Values from experiment

NaH3P2O7(H2O) (298 K) by measurement -> formation enthalpy -671 kcal/mol
PrCl3(H2O)6 (298 K) by measurement -> formation enthalpy -688 kcal/mol
Na2O (298 K) by measurement -> formation enthalpy -100 kcal/mol
Se (amorphous, glassy, relative to hexagonal Se, 298 K) by measurement -> formation enthalpy 1.2 kcal/mol
Na2O (298 K) by measurement -> formation enthalpy -103 kcal/mol
KF (from solid metal and gaseous halogen) by measurement -> formation enthalpy -134 kcal/mol
SrHfO3 (298 K) by measurement -> formation enthalpy -426 kcal/mol
ZrB2 (P6/mmm, C32, 298 K) by measurement -> formation enthalpy -78 kcal/mol
BaCl2 (298 K) by measurement -> formation enthalpy -205 kcal/mol
AlOOH (diaspore) by measurement -> formation enthalpy -239 kcal/mol
CaC2 (298 K) by measurement -> formation enthalpy -15 kcal/mol
NaV6O15 (298 K) by measurement -> formation enthalpy -1200 kcal/mol
FeI2 (CdI2 type (I), 298 K) by measurement -> formation enthalpy -25 kcal/mol
Ca3MgSi2O8 (merwinite, 298 K) by measurement -> formation enthalpy -1090 kcal/mol
Cd(OH)2 (298 K) by measurement -> formation enthalpy -132 kcal/mol
LiHF2 (298 K) by measurement -> formation enthalpy -225 kcal/mol
K2Se(H2O)9 (298 K) by measurement -> formation enthalpy -722 kcal/mol
CoTe2 (measured at 603-723 K, corrected to 298 K with estimated heat capacity change, 298 K) by measurement -> formation enthalpy -20 kcal/mol
Mn(OH)2 (298 K) by measurement -> formation enthalpy -163 kcal/mol
Na2S2O6(H2O)2 (orthorhombic) by measurement -> formation enthalpy -542 kcal/mol
UAl2 by measurement -> formation enthalpy -22 kcal/mol
Bi2S3 (298 K) by measurement -> formation enthalpy -34 kcal/mol
PbBr2 by measurement -> formation enthalpy -66 kcal/mol
KClO4 by measurement -> formation enthalpy -99 kcal/mol